{"formula": "Mg2Al4Si5O18 (ceramic, cordierite, commercial ceramic, density 2.40 g/cm3, zero porosity, 293 K)", "source": "experimental", "Young's modulus [GPa]": 110}
{"formula": "SiO2 (amorphous, fused silica, glass filament, before compaction)", "source": "experimental", "Young's modulus [GPa]": 73.1}
{"formula": "Mn (293 K)", "source": "experimental", "Young's modulus [GPa]": 196}
{"formula": "Sn (I41/amd, β-Sn (white))", "source": "experimental", "Young's modulus [GPa]": 52.9}
{"formula": "HfB2 (ceramic, 298 K)", "source": "experimental", "Young's modulus [GPa]": 530}
{"formula": "InP (F-43m, zincblende, from measured elastic constants, along [111], 300 K)", "source": "experimental", "Young's modulus [GPa]": 112.7}
{"formula": "C (Fd-3m, polycrystal, diamond, CVD, mechanical grade, average, 298 K)", "source": "experimental", "Young's modulus [GPa]": 1166}
{"formula": "BeAl2O4 (alexandrite)", "source": "experimental", "Young's modulus [GPa]": 451}